Measured properties

Fe73.7Si16.6Al9.7 | experimental | saturation magnetisation 1.1 T
Co2FeSi (Fm-3m, L21) | experimental | saturation magnetisation 1.508 T
Fe (α, 298 K) | experimental | saturation magnetisation 2.14 T
Fe73.5Ga26.5 (water-quenched from 1000 C, 298 K) | experimental | saturation magnetisation 1.28 T
Fe3B (tetragonal, 298 K) | experimental | saturation magnetisation 1.61 T
Ni0.932Co0.068Mn0.02Fe1.9O4 (polycrystal, corrected to X-ray density, 298 K) | experimental | saturation magnetisation 0.348 T
Fe40Ni40B20 (amorphous, 298 K) | experimental | saturation magnetisation 1 T
Ni (saturation flux density) | experimental | saturation magnetisation 0.65 T
EuS (0 K) | experimental | saturation magnetisation 1.558 T
Fe (saturation induction, 0.05% impurities) | experimental | saturation magnetisation 2.15 T
Sm3Fe5O12 (garnet) | experimental | saturation magnetisation 0.17 T
Y3Fe4.99Co0.01O12 (garnet, 293 K) | experimental | saturation magnetisation 0.175 T